{"formula": "MnWO4 (P2/c, huebnerite)", "source": "experimental", "density [g/cm³]": 7.25}
{"formula": "Cu3SbS4 (famatinite)", "source": "experimental", "density [g/cm³]": 4.52}
{"formula": "Ni0.8498Mn0.1502 (polycrystal, 293 K)", "source": "experimental", "density [g/cm³]": 8.56}
{"formula": "Co0.4Ni0.6 (film, electrodeposited)", "source": "experimental", "density [g/cm³]": 9}
{"formula": "Mg2SiO4 (Fd-3m, ringwoodite, calculated (X-ray) density, Mg end-member)", "source": "experimental", "density [g/cm³]": 3.56}
{"formula": "Ni3C", "source": "experimental", "density [g/cm³]": 7.96}
{"formula": "Be(OH)2 (P212121, behoite (β), natural mineral)", "source": "experimental", "density [g/cm³]": 1.92}
{"formula": "U (Im-3m, gamma, bcc, calculated from lattice constants, 1073 K)", "source": "experimental", "density [g/cm³]": 17.91}
{"formula": "Se (299 K)", "source": "experimental", "density [g/cm³]": 4.809}
{"formula": "SnI2", "source": "experimental", "density [g/cm³]": 5.3}
{"formula": "Ba(ReO4)2(H2O)4", "source": "experimental", "density [g/cm³]": 4.13}
{"formula": "SrSO4 (Pnma, celestine, 293 K)", "source": "experimental", "density [g/cm³]": 3.955}
{"formula": "SiO2 (quartz, 77.2 K)", "source": "experimental", "density [g/cm³]": 2.6638}
{"formula": "ZnBr2 (rhombic, 277 K)", "source": "experimental", "density [g/cm³]": 4.219}
{"formula": "CeS (cubic, 293 K)", "source": "experimental", "density [g/cm³]": 5.9}
{"formula": "MgGeP2 (F-43m, sphalerite, 298 K)", "source": "experimental", "density [g/cm³]": 2.92}
{"formula": "Pm", "source": "experimental", "density [g/cm³]": 7.3}
{"formula": "KIO3 (293 to 298 K)", "source": "experimental", "density [g/cm³]": 3.9}
{"formula": "S (higher of two allotrope values, 293 K)", "source": "experimental", "density [g/cm³]": 2.1}
{"formula": "LiH (face-centered cubic)", "source": "experimental", "density [g/cm³]": 0.77}
{"formula": "Ca70Mg30 (amorphous)", "source": "experimental", "density [g/cm³]": 1.6}
{"formula": "NaAlSi2O6 (jadeite, specific gravity)", "source": "experimental", "density [g/cm³]": 3.24}
{"formula": "CaTiSiO5 (titanite)", "source": "experimental", "density [g/cm³]": 3.53}
{"formula": "Na2Al2Si3O10(H2O)2 (natrolite, given as specific gravity)", "source": "experimental", "density [g/cm³]": 2.25}
{"formula": "MgF2", "source": "experimental", "density [g/cm³]": 3.177}
{"formula": "S (Pnnm, cyclododecasulfur (S12), orthorhombic)", "source": "experimental", "density [g/cm³]": 2.04}
{"formula": "SnCl2(H2O)2 (monoclinic, specific gravity)", "source": "experimental", "density [g/cm³]": 2.71}
{"formula": "Ba2SnS4 (α, monoclinic)", "source": "experimental", "density [g/cm³]": 4.24}
{"formula": "Pb (initial density of shock-wave samples)", "source": "experimental", "density [g/cm³]": 11.35}
{"formula": "Ge0.15As0.1Se0.75 (amorphous)", "source": "experimental", "density [g/cm³]": 4.427}
{"formula": "ZrO2 (cubic)", "source": "experimental", "density [g/cm³]": 6.28}
{"formula": "GeI4 (Pa-3, D11 type, cubic)", "source": "experimental", "density [g/cm³]": 4.32}